Values from experiment

compound & method & melting point [K] \\
\hline
Ni3Ga (Pm-3m, L12) & experiment & 1523 \\
MoBe2 (P63/mmc, C14 Laves) & experiment & 2300 \\
Ni (freezing point, IPTS-68 scale) & experiment & 1728 \\
TaBe2 & experiment & 2116 \\
LiYF4 (I41/a) & experiment & 1092 \\
U (γ (bcc)) & experiment & 1405 \\
LiAl & experiment & 993 \\
Ce (Im-3m, δ bcc) & experiment & 1071 \\
TlCl (Pm-3m, CsCl type) & experiment & 702 \\
Tl (β) & experiment & 576.8 \\
Ta & experiment & 3278 \\
B2O3 & experiment & 748 \\